Measured properties

Task: give the experimental result for NiTi (martensite).
Answer: resistivity 80 μΩ cm

Q: What resistivity has been measured for Ag (given as conductivity)?
A: 1.47 μΩ cm.

Q: What resistivity has been measured for W (bcc, 1000 K)?
A: 24.3 μΩ cm.

Q: What resistivity has been measured for Pb (cold pressed, 90 K)?
A: 6.02 μΩ cm.

Task: give the experimental result for Pt0.697Ir0.303 (composition converted from weight percent).
Answer: resistivity 35 μΩ cm

Task: give the experimental result for Pt (conductivity, wire, 469 K).
Answer: resistivity 18.5 μΩ cm

Q: What resistivity has been measured for Pa (bct)?
A: 18 μΩ cm.

Task: give the experimental result for Fe (electrical conductivity).
Answer: resistivity 9.62 μΩ cm

Q: What resistivity has been measured for Pt0.697Ir0.303 (annealed, composition converted from wt%, 273.15 K)?
A: 35 μΩ cm.

Q: What resistivity has been measured for Cu (ideal resistivity, 250 K)?
A: 1.38 μΩ cm.

Task: give the experimental result for Hg (solid, 80 K).
Answer: resistivity 7.38 μΩ cm

Task: give the experimental result for Cu50Zr50 (amorphous, metallic glass).
Answer: resistivity 178 μΩ cm

Task: give the experimental result for Nb (Im-3m, bcc, 200 K).
Answer: resistivity 9.71 μΩ cm

Task: give the experimental result for MoSi2 (film, co-evaporated, annealed at ≤1000 C).
Answer: resistivity 40 μΩ cm

Q: What resistivity has been measured for LaSi (293 K)?
A: 340 μΩ cm.

Task: give the experimental result for Mn (298 K).
Answer: resistivity 145 μΩ cm